Task: give the experimental result for Y2O3 (ceramic, corrected to full density, 1313.2 K).
Answer: thermal conductivity 0.038 W/(cm K)

Q: What thermal conductivity has been measured for ZnS?
A: 0.24 W/(cm K).

Q: What thermal conductivity has been measured for Ga0.51In0.49P (298 K)?
A: 0.05 W/(cm K).

Task: give the experimental result for Ag (600 K).
Answer: thermal conductivity 4.05 W/(cm K)